## Fe (Im-3m, polycrystal, bcc)
Experimental results
bulk modulus: 166 GPa